Values from experiment

Researchers measured Fe5Si3 (P63/mcm, D8_8 (Mn5Si3 type), 4d site, for Fe, 4.2 K) and found that its hyperfine field is 243 kOe.

Researchers measured Rh2MnPb (Fm-3m, L2_1 Heusler, Mn site, for Mn) and found that its hyperfine field is 394 kOe.

Researchers measured FeCl2(H2O)4 (for Fe, 0.15 K) and found that its hyperfine field is 266 kOe.

Researchers measured TbFeO3 (orthoferrite, extrapolated to 0 K, for Fe) and found that its hyperfine field is 550 kOe.

Researchers measured Fe3Al (Fm-3m, DO3, D site (8 Fe nearest neighbours), for Fe) and found that its hyperfine field is 294 kOe.

Researchers measured FeSiF6(H2O)6 (x component, for Fe) and found that its hyperfine field is 250 kOe.

When Sr2FeMoO6 (polycrystal, tetragonal double perovskite, third component, strongly disordered, annealed 960 C, for Fe, 10 K) is measured, the hyperfine field is 522 kOe.

Researchers measured Fe2O3 (powder, maghemite, B (octahedral) site, for Fe, 300 K) and found that its hyperfine field is 500 kOe.